{"formula": "Ta3Rh2", "source": "lab-measured", "superconducting temperature [K]": 2.4}
{"formula": "C8Rb (extrapolated to zero measuring field)", "source": "lab-measured", "superconducting temperature [K]": 0.025}
{"formula": "Zn (film, quench-condensed thin film)", "source": "lab-measured", "superconducting temperature [K]": 1.5}
{"formula": "NaAlSi0.67Ge0.33", "source": "lab-measured", "superconducting temperature [K]": 5.6}
{"formula": "C8RbHg (stage 2 graphite intercalation compound)", "source": "lab-measured", "superconducting temperature [K]": 1.4}
{"formula": "Y0.7Ca0.3Ba2Cu3O6.85 (approximate, offset of a broadened resistive transition)", "source": "lab-measured", "superconducting temperature [K]": 20}
{"formula": "TaS2 (2H, onset, unintercalated)", "source": "lab-measured", "superconducting temperature [K]": 0.8}
{"formula": "HgBa2Ca2Cu3O8 (at 1 atm)", "source": "lab-measured", "superconducting temperature [K]": 133}
{"formula": "Er1.2Mo6Se8", "source": "lab-measured", "superconducting temperature [K]": 6}
{"formula": "Ta0.155Nb0.155Hf0.23U0.23Ti0.23 (Im-3m, bcc)", "source": "lab-measured", "superconducting temperature [K]": 3.2}
{"formula": "RuSr2EuCu2O8 (ceramic, Ru1212, onset, long sintering at 1020 C)", "source": "lab-measured", "superconducting temperature [K]": 25}
{"formula": "Ga (amorphous, film, quench-condensed on helium-cooled substrate)", "source": "lab-measured", "superconducting temperature [K]": 8.6}
{"formula": "Ti80Nb10Sb10 (cold-worked wire, quenched from 950 C before final working)", "source": "lab-measured", "superconducting temperature [K]": 4.3}
{"formula": "Bi2Sr2Ca2Cu3O10 (oxygen excess)", "source": "lab-measured", "superconducting temperature [K]": 110}
{"formula": "YBa2Cu3O7 (film, zero resistance, onset 85 K, as-sputtered c-axis film, oxygen deficient (7-δ, δ unknown))", "source": "lab-measured", "superconducting temperature [K]": 66}
{"formula": "W2B", "source": "lab-measured", "superconducting temperature [K]": 3.2}
{"formula": "Ir (Fm-3m, fcc)", "source": "lab-measured", "superconducting temperature [K]": 0.12}
{"formula": "Tl2CaBa2Cu2O8 (I4/mmm, approximate maximum value)", "source": "lab-measured", "superconducting temperature [K]": 119}
{"formula": "HoBa2Cu3O7 (oxygen deficient (O7-x))", "source": "lab-measured", "superconducting temperature [K]": 96}
{"formula": "Tl0.63K0.37Fe1.78Se2", "source": "lab-measured", "superconducting temperature [K]": 28}
{"formula": "HgBa2CuO4 (oxygen excess delta)", "source": "lab-measured", "superconducting temperature [K]": 99}
{"formula": "Bi2Sr2Ca0.7Er0.3Cu2O8 (powder, Bi-2212, nominal oxygen content)", "source": "lab-measured", "superconducting temperature [K]": 40}
{"formula": "Am (hexagonal)", "source": "lab-measured", "superconducting temperature [K]": 0.8}
{"formula": "Ir3Y (D10_2-hR13 (Be3Nb))", "source": "lab-measured", "superconducting temperature [K]": 3.5}